composition	Young's modulus (experimental) [GPa]
W (same in all directions, 298 K)	384.6
ZrC (ceramic, 98% dense)	464